Laboratory data

compound, source, cohesive energy [kJ/mol]
"Ir (enthalpy of atomisation at 298.15 K, 298.15 K)", lab-measured, 665
Co (enthalpy of sublimation to gaseous atoms), lab-measured, 425
Rb (sublimation enthalpy to atoms), lab-measured, 82
"MnS (atomisation enthalpy at 298 K, 298.15 K)", lab-measured, 774
Sc (enthalpy of atomisation), lab-measured, 378
"Y (P63/mmc, hcp, sublimation enthalpy at 298 K, 298 K)", lab-measured, 421
"C (standard atomisation enthalpy at 298 K, 298 K)", lab-measured, 717
"Al (Fm-3m, fcc)", lab-measured, 322
Ta (atomisation enthalpy), lab-measured, 782
"W (heat of sublimation at 25 C, 298 K)", lab-measured, 850
"Cr (bcc, atomisation enthalpy at 298 K, 298 K)", lab-measured, 398
Tb (0 K), lab-measured, 391
"W (enthalpy of formation of the gas at 298 K, 298 K)", lab-measured, 849
C, lab-measured, 716
"V (atomisation enthalpy at 298 K, 298 K)", lab-measured, 515
"Ti (P63/mmc, hcp, enthalpy of formation of monatomic gas)", lab-measured, 469